CrEr2S4 by measurement -> unit cell a = 12.56 Å, b = 12.48 Å, c = 7.54 Å
NiPdF6 (R-3, LiSbF6 type) by measurement -> unit cell a = 4.93 Å, c = 13.7 Å
Dy2Se3 (Sb2S3 type) by measurement -> unit cell a = 11.077 Å, b = 4.007 Å, c = 10.912 Å
TiO2 (brookite, 298 K) by measurement -> unit cell a = 9.25 Å
KGdGeS4 (monoclinic) by measurement -> unit cell a = 6.5 Å, b = 6.67 Å, c = 8.64 Å
Na2Ti2Sb2O (I4/mmm, anti-K2NiF4 type) by measurement -> unit cell a = 4.144 Å, c = 16.561 Å
NiU6 (tI28) by measurement -> unit cell a = 10.37 Å
KH2PO4 (298 K) by measurement -> unit cell a = 7.453 Å, c = 6.975 Å
YNiGa4 (YNiAl4 type) by measurement -> unit cell a = 4.075 Å, b = 15.21 Å, c = 6.558 Å
LiAlSi2O6 (P6222, β-quartz type) by measurement -> unit cell a = 5.226 Å, c = 5.465 Å
Zn(OH)Cl (R-3m, α, C19 type) by measurement -> unit cell a = 3.37 Å
Tl3Ir(NO2)6 (J2_1 or related cubic structure) by measurement -> unit cell a = 10.75 Å
PbTe (doped with 0.07 at.% Tl) by measurement -> unit cell a = 6.46 Å
UAs2 (tetragonal) by measurement -> unit cell a = 3.954 Å, c = 8.116 Å
Pu (δ', face-centred tetragonal cell, 738 K) by measurement -> unit cell a = 4.701 Å, c = 4.489 Å
Mn5O8 by measurement -> unit cell a = 10.34 Å, b = 5.72 Å